Laboratory data

CrBr3 (4.2 K) was studied experimentally, and its saturation moment per atom equals 0.75 μB.
As measured, Fe2O3 (γ, per Fe8/3O4 formula unit) is found to have a saturation moment per atom of 0.48 μB.
Gd (crystalline Gd) was studied experimentally, and its saturation moment per atom equals 7.55 μB.
As measured, Fe0.252Pd0.748 (extrapolated to 0 K) is found to have a saturation moment per atom of 0.97 μB.
As measured, Lu2Fe17N2.7 (P63/mmc, Th2Ni17 type, 4.2 K) is found to have a saturation moment per atom of 1.77 μB.
MnAl0.45Fe0.55F5 was studied experimentally, and its saturation moment per atom equals 0.214 μB.
As measured, Lu2Ni17 (possible nickel contamination, not corrected) is found to have a saturation moment per atom of 0.263 μB.
CrO2 (film, epitaxial on TiO2, 5 K) was studied experimentally, and its saturation moment per atom equals 0.67 μB.
As measured, Li0.5Fe2.25Ga0.25O4 (quenched from 1200 °C, 78 K) is found to have a saturation moment per atom of 0.443 μB.
As measured, Yb2Co17 (P63/mmc, Th2Ni17 type, 4.2 K) is found to have a saturation moment per atom of 1.08 μB.
As measured, Eu8Ga16Ge30 (I-43m, type-VIII clathrate) is found to have a saturation moment per atom of 1 μB.
Fe (from saturation magnetisation) was studied experimentally, and its saturation moment per atom equals 2.22 μB.